| formula | density [g/cm³], measured |
|---|---|
| B6Si (theoretical density) | 2.43 |